BiB3O6 (d21) by measurement -> second-harmonic coefficient 2.3 pm/V
RbTiOPO4 (orthorhombic, d15) by measurement -> second-harmonic coefficient 2 pm/V
NaIO4(H2O)3 (at 1064 nm, d31) by measurement -> second-harmonic coefficient 0.5 pm/V
MgBaF4 (at 1064.2 nm, d32, sign undetermined, measured relative to KDP d36) by measurement -> second-harmonic coefficient 0.033 pm/V
LiNbO3 (at 1064 nm, trigonal, d31, congruent) by measurement -> second-harmonic coefficient 4.5 pm/V
LiB3O5 (d33) by measurement -> second-harmonic coefficient 0.04 pm/V
BaTiO3 (at 1064 nm, tetragonal, class 4mm, d15) by measurement -> second-harmonic coefficient 17 pm/V
AgGaS2 (d36 (= d14 = d25)) by measurement -> second-harmonic coefficient 12 pm/V
K3Li2Nb5O15 (at 1064 nm, d31) by measurement -> second-harmonic coefficient 6.2 pm/V
NaNO2 (at 1064 nm, orthorhombic, d31) by measurement -> second-harmonic coefficient 0.074 pm/V
HgS (at 10600 nm, trigonal, d11) by measurement -> second-harmonic coefficient 63 pm/V
LiTaO3 (R3c, at 1060 nm, d22) by measurement -> second-harmonic coefficient 2 pm/V